Values from experiment

formula	quadrupole splitting (measured) [mm/s]
NdFeO3 (Pnma, powder, orthorhombic perovskite, magnetically ordered state, from sextet, for Fe, 77 K)	0.1
LiFeCo3TeO8 (orthorhombic spinel-derived, octahedral B site, for Fe, 298 K)	0.51